Measurements on Au yield a longitudinal speed of sound of 3.39 km/s.
Measurements on La0.75Fe3CoSb12 (Im-3, skutterudite, 98% dense, 298 K) yield a longitudinal speed of sound of 4.53 km/s.
By experiment, one obtains for Al (polycrystal, 293 K) a longitudinal speed of sound of 6.26 km/s.
Measurements on MgO (Fm-3m, rock salt, Hill average of single-crystal constants, 293 K) yield a longitudinal speed of sound of 9.709 km/s.
Measurements on Si yield a longitudinal speed of sound of 8.97 km/s.
By experiment, one obtains for CaMgSi2O6 (diopside, average over directions, extrapolated from high pressure to atmospheric, natural crystal) a longitudinal speed of sound of 8 km/s.
By experiment, one obtains for Cd (hcp) a longitudinal speed of sound of 3.142 km/s.
Measurements on C (Fd-3m, film, diamond, CVD diamond, (220) orientation, along [110]) yield a longitudinal speed of sound of 18.2 km/s.
By experiment, one obtains for Al2O3 (polycrystal, Lucalox, 298 K) a longitudinal speed of sound of 10.915 km/s.
Measurements on NiO (trigonal, Hill average from single-crystal constants, 296 K) yield a longitudinal speed of sound of 6.58 km/s.
By experiment, one obtains for BaF2 (along [110], 298 K) a longitudinal speed of sound of 4.29 km/s.
By experiment, one obtains for TlSr2PrCu2O7 (ceramic, 1212, corrected for porosity, at 10 MHz, minor 1201 phase present, 80 K) a longitudinal speed of sound of 3.5 km/s.
Measurements on SrTiO3 (polycrystal, perovskite structure) yield a longitudinal speed of sound of 8.03 km/s.
Measurements on Bi12GeO20 (along [110]) yield a longitudinal speed of sound of 3.42 km/s.
By experiment, one obtains for GaAs (F-43m, zincblende, along [110]) a longitudinal speed of sound of 5.31 km/s.
Measurements on Y yield a longitudinal speed of sound of 4.38 km/s.